## Ge (Fd-3m, diamond cubic, intrinsic)
Measured results
stacking-fault energy: 0.078 J/m²

## Ni74Al26 (Pm-3m, L12, complex stacking fault (CSF) on {111}, from superdislocation dissociation)
Measured results
stacking-fault energy: 0.277 J/m²